Reported measurements

[experimental] AlNbO4: melting point = 1550 °C
[experimental] Rb3AlF6 (congruent): melting point = 985 °C